Reported measurements

compound & method & superconducting temperature [K] \\
\hline
SnMo6S8 (Chevrel) & experiment & 13.4 \\
Mo27Re25Ru34Pd6Pt9C40 (fcc) & experiment & 2.3 \\
YBa2Cu3O7 (slightly oxygen deficient) & experiment & 91 \\
SrPd2P2 (I4/mmm, ThCr2Si2 type) & experiment & 0.7 \\
YBa2Cu3O7 (printed as O7-x) & experiment & 93 \\
In3Mo15Se19 (hexagonal, approximate value) & experiment & 4.3 \\
CeCu2Si2 & experiment & 0.63 \\
Al (natural isotopic composition) & experiment & 1.197 \\